Laboratory data

| compound | superconducting temperature [K], experimental |
|---|---|
| Bi2Sr2CaCu2O8 (Bi2212, overdoped) | 82 |